Experimental results

composition & method & reflectance [%] \\
\hline
Ag (at 191 nm, 300 K) & experiment & 17.7 \\
Cu (film, at 633 nm, vacuum vapor deposited coating) & experiment & 96 \\
Si (at 254 nm) & experiment & 66 \\
KBr (at 52000 nm, residual-ray band) & experiment & 2.2 \\
Cu6PbO8 (at 470 nm, murdochite) & experiment & 16.3 \\
Cu10Bi12S23 (C2/m, at 640 nm, cuprobismutite, R2, higher of bireflectance pair, natural mineral) & experiment & 42.3 \\
Se (P3121, at 620 nm, trigonal, in the basal plane) & experiment & 27.1 \\
Au (film, at 220 nm, fresh vacuum-evaporated surface) & experiment & 27.5 \\
Ga (at 589.3 nm) & experiment & 70 \\
Pt (film, at 400 nm, normal incidence, mirror coating) & experiment & 66.3 \\
Ag2HgS2 (P21/c, at 580 nm, imiterite, R1, lower of two polarised values) & experiment & 28.9 \\
Cu (at 590.4 nm, 298 K) & experiment & 81.4 \\
Pt (at 650 nm, polished surface, 293 K) & experiment & 64 \\
Ag3Mn2Pb4Sb7As4S24 (P21/c, at 471.1 nm, oyonite, Rmax of bireflectant section) & experiment & 40.2 \\
Pt (Fm-3m, at 580 nm, fcc, natural mineral, polished section) & experiment & 64.8 \\
Ir (at 9000 nm, polished, near-normal incidence) & experiment & 95.5 \\